Experimental results

By experiment, one obtains for Nb (for C) a diffusion prefactor D0 of 0.0093 cm²/s.